Measured properties

compound	unit cell (experimental)
Cu2Mg (Fd-3m, Cu2Mg type)	a = 7.02 Å